{"formula": "Pb (bulk (plate) velocity, annealed)", "source": "measured", "longitudinal speed of sound [km/s]": 2.16}
{"formula": "Ag (isotropic material)", "source": "measured", "longitudinal speed of sound [km/s]": 3.7}
{"formula": "Al2O3 (R-3c, α, along [001])", "source": "measured", "longitudinal speed of sound [km/s]": 11.15}
{"formula": "Pb5(SiO4)(VO4)2 (along c, 293 K)", "source": "measured", "longitudinal speed of sound [km/s]": 3.62}
{"formula": "GaP (along [110])", "source": "measured", "longitudinal speed of sound [km/s]": 6.32}
{"formula": "Ta (cubic, 0 K)", "source": "measured", "longitudinal speed of sound [km/s]": 4.158}
{"formula": "KCl (isotropic average from single-crystal constants, 800 K)", "source": "measured", "longitudinal speed of sound [km/s]": 3.48}
{"formula": "Al2O3", "source": "measured", "longitudinal speed of sound [km/s]": 10.9}
{"formula": "NaBr (Fm-3m, rock salt, Hill average of single-crystal elastic constants, 298 K)", "source": "measured", "longitudinal speed of sound [km/s]": 3.357}
{"formula": "LiTaO3 (3m, along [001])", "source": "measured", "longitudinal speed of sound [km/s]": 6.19}
{"formula": "ZnO (zincite, along c, 293 K)", "source": "measured", "longitudinal speed of sound [km/s]": 6.3}
{"formula": "Na0.42Ca0.58Al1.58Si2.42O8 (plagioclase, along [011])", "source": "measured", "longitudinal speed of sound [km/s]": 6.48}
{"formula": "HIO3 (α, along [100])", "source": "measured", "longitudinal speed of sound [km/s]": 3.56}
{"formula": "Mg3Al2Si3O12 (pyrope, isotropic average from elastic moduli, 298 K)", "source": "measured", "longitudinal speed of sound [km/s]": 9.12}
{"formula": "W (isotropic average from single-crystal elastic constants, 80 K)", "source": "measured", "longitudinal speed of sound [km/s]": 5.249}
{"formula": "LiGaO2 (along c)", "source": "measured", "longitudinal speed of sound [km/s]": 6.3}
{"formula": "MgSiO3 (ilmenite, VRH aggregate from single-crystal moduli, 298 K)", "source": "measured", "longitudinal speed of sound [km/s]": 10.11}
{"formula": "LiCl (Fm-3m, rock salt, Hill average of measured single-crystal constants, 295 K)", "source": "measured", "longitudinal speed of sound [km/s]": 5.273}
{"formula": "U", "source": "measured", "longitudinal speed of sound [km/s]": 3.45}
{"formula": "Fe2.43Mg0.42Ca0.12Mn0.03Al2Si3O12 (Ia-3d, garnet, along [100])", "source": "measured", "longitudinal speed of sound [km/s]": 8.54}
{"formula": "YBa2Cu3O7 (ceramic, orthorhombic, sinter-forged, textured, 98% dense, 12 MHz, along c)", "source": "measured", "longitudinal speed of sound [km/s]": 3.8}
{"formula": "KMg3AlSi3O10(OH)2 (phlogopite, sample of density 2.82 g/cm3, along [010])", "source": "measured", "longitudinal speed of sound [km/s]": 7.97}
{"formula": "Ag", "source": "measured", "longitudinal speed of sound [km/s]": 3.71}
{"formula": "B4C (ceramic, density 2.516 g/cm3)", "source": "measured", "longitudinal speed of sound [km/s]": 14.04}